Experimental results

W (room temperature or 0-100 C mean) by measurement -> linear thermal expansion coefficient 4.44 10⁻⁶/K
KI (700 K) by measurement -> linear thermal expansion coefficient 59 10⁻⁶/K
Pd by measurement -> linear thermal expansion coefficient 11.2 10⁻⁶/K
BeO (ceramic, substrate ceramic) by measurement -> linear thermal expansion coefficient 7 10⁻⁶/K
Ba8Cu5Ge41 (Pm-3n, type-I clathrate, 150 to 300 K) by measurement -> linear thermal expansion coefficient 12.61 10⁻⁶/K
CaSO4(H2O)2 (gypsum, from principal values, along c, 298 K) by measurement -> linear thermal expansion coefficient 17.99 10⁻⁶/K
Np (α, orthorhombic, 313 to 513 K) by measurement -> linear thermal expansion coefficient 27.5 10⁻⁶/K
TiN (Fm-3m, rock salt) by measurement -> linear thermal expansion coefficient 9.35 10⁻⁶/K
Fe3Al2Si3O12 (almandine, 298 K) by measurement -> linear thermal expansion coefficient 8.1 10⁻⁶/K
BeO (ceramic, sintered, specific gravity 2.90, 73 to 298 K) by measurement -> linear thermal expansion coefficient 2.4 10⁻⁶/K
Ca0.7Sr0.3F2 (Fm-3m, powder, fluorite, 438 K) by measurement -> linear thermal expansion coefficient 17.97 10⁻⁶/K
AlN (ceramic, commercial sintered grade, 298 to 773 K) by measurement -> linear thermal expansion coefficient 5.2 10⁻⁶/K